composition	linear thermal expansion coefficient (experimental) [10⁻⁶/K]
AlN (ceramic, mean up to this temperature)	4.8
Pr0.7Sr0.3Co0.2Fe0.8O3 (ceramic, orthorhombic perovskite, in air, oxygen content 3-delta, 373 to 973 K)	14.9
Pr0.75Sr0.25MnO3	10.2
Zn (500 K)	32